| Material | Band gap (eV) |
|---|---|
| OsZr | 0 |
| Ge₂Zr | 0 |
| W₂Zr | 0 |
| RhZr | 0 |
| Zr₄Al₃ | 0 |
| Ga₃Zr | 0 |